{"formula": "Cr2B (delta, orthorhombic)", "source": "measured", "unit cell": "a = 14.7 Å, b = 7.34 Å, c = 4.29 Å"}
{"formula": "PrMnO3.017 (powder, 298 K)", "source": "measured", "unit cell": "a = 5.447 Å, b = 5.809 Å, c = 7.585 Å"}